When Al6Si2O13 (ceramic, mullite, 600 g load, intermediate grain size, annealed) is measured, the Knoop hardness is 10.2 GPa. Researchers measured TiB2 (ceramic, hot pressed) and found that its Knoop hardness is 26.5 GPa.